When SnO (relative to BaSnO3, for Sn, 296 K) is measured, the isomer shift is 2.61 mm/s. Researchers measured Fe3O4 (Fd-3m, magnetite, tetrahedral site, relative to alpha-Fe at 300 K, for Fe, 300 K) and found that its isomer shift is 0.26 mm/s. When FeNiF5(H2O)2 (relative to metallic Fe, for Fe, 293 K) is measured, the isomer shift is 0.44 mm/s. Researchers measured Fe2O3 (R-3c, powder, hematite (α), against metallic iron, for Fe, 298 K) and found that its isomer shift is 0.37 mm/s. Researchers measured Ca2.8Fe0.7Al1.3Si3O12 (Ia-3d, garnet, relative to Fe; eightfold Fe2+, for Fe, 298 K) and found that its isomer shift is 1.26 mm/s. Researchers measured Fe (centre shift relative to sodium nitroprusside, for Fe) and found that its isomer shift is 0.257 mm/s. Researchers measured (Al0.98Fe0.02)2SiO5 (sillimanite, against Fe metal; octahedral Fe3+, for Fe, 298 K) and found that its isomer shift is 0.38 mm/s. Researchers measured K2SbSO4F3 (relative to InSb, for Sb) and found that its isomer shift is -4.69 mm/s. When Na4SnS2Se2 (relative to BaSnO3 source at room temperature, for Sn, 77 K) is measured, the isomer shift is 1.33 mm/s. Researchers measured Ba0.1La0.9CoO3 (relative to Fe metal; low-energy line, low-spin trivalent and tetravalent sites, for Fe, 407 K) and found that its isomer shift is 0.12 mm/s. When ZnS (F-43m, sphalerite, relative to stainless steel; Fe2+ impurity in ZnS, for Fe, 80 K) is measured, the isomer shift is 0.95 mm/s. Researchers measured FeTiO3 (R-3, ilmenite, relative to stainless steel, for Fe, 300 K) and found that its isomer shift is 1.2 mm/s. When Rh (relative to alpha-Fe; dilute 57Fe source atoms in this host, sign converted to absorber convention, for Fe, 298 K) is measured, the isomer shift is 0.114 mm/s. Researchers measured Ca1.2Ce0.5La0.2Al1.7Fe1.2Si3O12(OH) (epidote, relative to Fe; octahedral Fe2+, area fraction 0.58, for Fe, 298 K) and found that its isomer shift is 1.08 mm/s. When FeS2 (Pnnm, marcasite, relative to metallic iron; mineral in coal, for Fe, 298 K) is measured, the isomer shift is 0.29 mm/s. When FeZnF5(H2O)7 (relative to Fe metal, for Fe, 293 K) is measured, the isomer shift is 0.41 mm/s. Researchers measured CuFeS2 (I-42d, chalcopyrite, relative to metallic iron, for Fe, 298 K) and found that its isomer shift is 0.26 mm/s. Researchers measured SnF2 (orthorhombic, relative to α-Sn, for Sn) and found that its isomer shift is 1.2 mm/s. Researchers measured Fe2O3 (maghemite, relative to Fe metal; 503 kOe component, for Fe, 300 K) and found that its isomer shift is 0.39 mm/s. When Sm2O3 (149Sm, relative to SmF3, for Sm) is measured, the isomer shift is 0.03 mm/s. Researchers measured FeO (relative to stainless steel, octahedral Fe2+, includes second-order Doppler shift, for Fe) and found that its isomer shift is 1.24 mm/s. Researchers measured FeI2 (relative to stainless steel, octahedral Fe2+, includes second-order Doppler shift, for Fe) and found that its isomer shift is 1.07 mm/s. When Sr0.95Ca0.05Fe0.5Co0.5O2.67 (cubic perovskite, against alpha-Fe, doublet C of three-doublet fit, for Fe, 298 K) is measured, the isomer shift is 0.12 mm/s. Researchers measured Sn (beta, relative to BaSnO3, for Sn, 295 K) and found that its isomer shift is 2.58 mm/s. When Fe6O4(OH)8CO3(H2O)3 (fully oxidised ferric carbonate green rust, Fe(III), distribution maximum, relative to alpha-Fe at room temperature, for Fe, 298 K) is measured, the isomer shift is 0.45 mm/s. Researchers measured Cs2Cr2O7 (relative to BaAl4, converted from 133Ba/CaF2 reference via CsCl, for Cs, 4.2 K) and found that its isomer shift is -0.309 mm/s. When Zn (relative to alpha-Fe; dilute 57Fe source atoms in this host, sign converted to absorber convention, for Fe, 298 K) is measured, the isomer shift is 0.527 mm/s. When Fe79P14B7 (amorphous, average, relative to pure iron, for Fe, 298 K) is measured, the isomer shift is 0.19 mm/s. When Fe0.93O (wüstite, rock-salt type, relative to Fe metal; Fe2+ site A, fit with two Fe2+ doublets and Fe3+ singlet, for Fe, 297 K) is measured, the isomer shift is 0.91 mm/s. Researchers measured RbSn2F5 (against alpha-Sn, for Sn, 80 K) and found that its isomer shift is 1.13 mm/s. When GdZn (dilute 119Sn impurity in host; relative to room-temperature CaSnO3 source, for Sn, 5 K) is measured, the isomer shift is 1.98 mm/s. When FeN0.096 (austenite (fcc), vs α-Fe at RT; all Fe without a single N neighbour; random-structure fit, for Fe) is measured, the isomer shift is -0.16 mm/s.